{"formula": "MgO (ceramic, dense, fine-grained)", "source": "lab-measured", "Young's modulus [GPa]": 276}
{"formula": "ZrNiSn (polycrystal, half-Heusler)", "source": "lab-measured", "Young's modulus [GPa]": 241}